How wide is the band gap in MgBi2O6? It's 1.8 eV.

Bismuth(III) iodide is a semiconductor whose band gap is approximately 1.7 eV.